Experimental results

| formula | refractive index, experimental |
|---|---|
| (NH4)6Th(SO4)5(H2O)3 (least principal value) | 1.505 |
| NaHSO4 (P-1, at 589 nm, triclinic, middle principal value) | 1.46 |
| ZnS (film, at 550 nm) | 2.3 |
| KH2AsO4 (at 589 nm, tetragonal) | 1.5674 |
| MgO (typical value) | 1.72 |
| CaSO4(H2O)2 (C2/c, at 589 nm, gypsum, fine-grained natural sample, least principal value) | 1.521 |
| Fe2(PO4)(SO4)(OH)(H2O)5 (at 589 nm, diadochite (destinezite), middle principal value) | 1.627 |
| Al2Si2O5(OH)4 (at 589 nm, kaolinite, middle principal value) | 1.565 |
| Pb3(PO4)2 (at 486 nm, in the basal plane) | 1.9994 |
| KH2PO4 (at 589 nm, in the basal plane) | 1.507 |
| NaAl(SO4)2(H2O)11 (at 589 nm, mendozite, greatest principal value) | 1.463 |
| Si (amorphous, film, at 2000 nm, electron beam evaporated, substrate below 300 C) | 3.4 |